Laboratory data

By experiment, one obtains for SiC (P63mc, 6H, donor, deeper level (ED2), for N) a defect level below the conduction band of 130 meV.
By experiment, one obtains for Si (isolated double donor, +/2+, 1s(A1) ground state, for Te) a defect level below the conduction band of 411 meV.